Measured properties

Al6Si2O13 (ceramic, mullite, porous ceramic, 298 to 1273 K) was studied experimentally, and its linear thermal expansion coefficient equals 5.3 10⁻⁶/K. Ca5(PO4)3OH (hexagonal apatite, linear regression of lattice parameter, relative to 0 C, along c, 293 to 1173 K) was studied experimentally, and its linear thermal expansion coefficient equals 13 10⁻⁶/K. As measured, Cr (electrolytic Cr, annealed at 1000 C, 1273 K) is found to have a linear thermal expansion coefficient of 15 10⁻⁶/K. As measured, Al3Ti is found to have a linear thermal expansion coefficient of 14 10⁻⁶/K. ZrW2O8 (ceramic, 473 to 973 K) was studied experimentally, and its linear thermal expansion coefficient equals -3.6 10⁻⁶/K. As measured, Al2O3 (ceramic, nominally 99.5% pure, 298 to 473 K) is found to have a linear thermal expansion coefficient of 6 10⁻⁶/K. NdBa0.5Sr0.25Ca0.25Co2O5.58 (P4/mmm, ceramic, layered double perovskite, in air, includes lattice oxygen loss, 303 to 1073 K) was studied experimentally, and its linear thermal expansion coefficient equals 20 10⁻⁶/K. Nb2O5 was studied experimentally, and its linear thermal expansion coefficient equals 2.6 10⁻⁶/K.